Mg(UO2)2(SiO3OH)2(H2O)6 (sklodowskite) | measured | density 3.7 g/cm³
CoP (orthorhombic) | measured | density 6.24 g/cm³
MgFe2O4 | measured | density 4.52 g/cm³
S | measured | density 2.079 g/cm³